Measured properties

formula	diffusion prefactor D0 (measured) [cm²/s]
Th (Fm-3m, α (fcc), for O)	0.013
Au (for Au, 800 to 1200 K)	0.03
W (Im-3m, bcc, second term of two-exponential fit, for W, 1700 to 3400 K)	46
Cu (polycrystal, for As, 1086 to 1348 K)	0.202
Cu (interdiffusion, dilute limit, for Sb, 919 to 1040 K)	0.82
Fe0.952Ge0.048 (polycrystal, for Fe, 1173 to 1473 K)	4.8
Co (polycrystal, Curie temperature to 1519 K, for Mn)	0.011
Ge (for Si)	0.24